composition	thermal conductivity (measured) [W/(m K)]
Sm (polycrystal, 173.2 K)	10
UO2.05 (4.7% porosity, 1270 K)	2.22
SiC (ceramic, sintered, density 3.15 g/cm3, 1260 K)	40
Yb (500 K)	33.5
Bi2Te3 (R-3m, tetradymite, 300 K)	3
Ni (99.94% pure, 773 K)	58.6
Yb (Fm-3m, fcc)	39
SiC (ceramic, α, pressureless sintered, about 96-99% dense, with sintering additives)	170
Mg0.2Co0.2Ni0.2Cu0.2Zn0.2O (fcc lattice)	2.95
Zr (973 K)	21
Hf (298 K)	22.6
NaF (Fm-3m, rocksalt, 395 K)	13
NiO (ceramic, sintered, 0% porosity, 1700 K)	5
Al2O3 (hexagonal, 311 K)	41.8
Y (1000 K)	23.5
NH4Br (solid, sample pressed at 8000 atm, 83 K)	6.7